Values from experiment

Measurements on K2AlC60 (fcc, nominal composition, from AlH3, under 1% Al present) yield a unit cell of a = 14.28 Å.